Reported measurements

Measurements on Rb (bcc) yield a bulk modulus of 2.5 GPa.
Measurements on EuS (298 K) yield a bulk modulus of 61 GPa.
By experiment, one obtains for Fe2O3 (R-3c, hematite (α), corundum type, pressure derivative fixed at 4, 300 K) a bulk modulus of 225 GPa.
Measurements on SiO2 (amorphous, silica glass) yield a bulk modulus of 37 GPa.
By experiment, one obtains for C (Fd-3m, diamond, from elastic constants) a bulk modulus of 442 GPa.
By experiment, one obtains for MgO (periclase, adiabatic, Voigt-Reuss-Hill average, 298 K) a bulk modulus of 162.8 GPa.
By experiment, one obtains for Ca (0 K) a bulk modulus of 18.4 GPa.
By experiment, one obtains for Gd2O3 (Ia-3, cubic C-type, pressure derivative fixed at 4) a bulk modulus of 134 GPa.
Measurements on C (Fd-3m, diamond) yield a bulk modulus of 430 GPa.
Measurements on Fe2SiO4 (Pnma, fayalite (olivine), isothermal, K' fixed at 4, to 14.0 GPa, natural crystal with minor Mn and Mg, 300 K) yield a bulk modulus of 132 GPa.
Measurements on LiCl (Fm-3m, NaCl type) yield a bulk modulus of 31.5 GPa.
By experiment, one obtains for Fe3O4 (Pnma, calcium ferrite type, high-pressure phase, K' equal to 4) a bulk modulus of 202 GPa.
Measurements on ErH3 (hexagonal (hcp metal sublattice), pressure derivative fixed at 4) yield a bulk modulus of 70 GPa.
By experiment, one obtains for Mg1.8Fe0.2SiO4 (olivine, isothermal, isotropic average, 600 K) a bulk modulus of 121.2 GPa.
By experiment, one obtains for NiF2 a bulk modulus of 119 GPa.
Measurements on Al67Ti25Fe8 (Pm-3m, L1_2, 298 K) yield a bulk modulus of 89 GPa.
By experiment, one obtains for Hf2SnC (MAX 211) a bulk modulus of 169 GPa.
By experiment, one obtains for MgAl2O4 (Fd-3m, spinel, natural ordered spinel, isothermal, from adiabatic modulus, 488 K) a bulk modulus of 201 GPa.
Measurements on MnSnO3 (powder, perovskite, isothermal, high-pressure phase, extrapolated to zero pressure, K' assumed 4) yield a bulk modulus of 196 GPa.
Measurements on HfW2O8 (α, 298 K) yield a bulk modulus of 69 GPa.
By experiment, one obtains for Al (isothermal, converted from measured adiabatic value, 293 K) a bulk modulus of 73.17 GPa.
By experiment, one obtains for ZrSiO4 (I41/amd, zircon, assumed K' of 4; data considered anomalous, 298 K) a bulk modulus of 234 GPa.
By experiment, one obtains for NH4Cl (solid, from single-crystal elastic constants, cubic, 170 K) a bulk modulus of 25.5 GPa.
Measurements on NaCl (isothermal, 450 K) yield a bulk modulus of 20.9 GPa.
By experiment, one obtains for Al2O3 (corundum, adiabatic) a bulk modulus of 254 GPa.
By experiment, one obtains for Xe (solid, isothermal, 159 K) a bulk modulus of 1.48 GPa.
By experiment, one obtains for Ag (measurement temperature between 1 and 300 K) a bulk modulus of 100.7 GPa.
By experiment, one obtains for BaSO4 (barite) a bulk modulus of 58.9 GPa.
By experiment, one obtains for GdMnO3 (Pnma, powder, orthorhombic distorted perovskite, Birch-Murnaghan fit to 41.6 GPa, 298 K) a bulk modulus of 190 GPa.
By experiment, one obtains for La0.83Sr0.17MnO3 (zero field, above 285 K structural transition, 295 K) a bulk modulus of 177 GPa.
Measurements on HgS (powder, cinnabar) yield a bulk modulus of 19.4 GPa.
Measurements on GdFeO3 (Pnma, GdFeO3-type perovskite, isothermal, from high-pressure compression) yield a bulk modulus of 182 GPa.